Reported measurements

composition, source, density [g/cm³]
"Tm3Fe5O12 (Ia-3d, garnet)", experimental, 6.946
SnI4 (273 K), experimental, 4.47
"Pu (Fm-3m, δ, fcc, phase stable at 310-450 C)", experimental, 15.92
PbO (298 K), experimental, 9.14